Measured properties

composition	thermal conductivity (lab-measured) [W/(m K)]
C (graphite, pyrolytic graphite, perpendicular to layers, along c, 1000 K)	1.6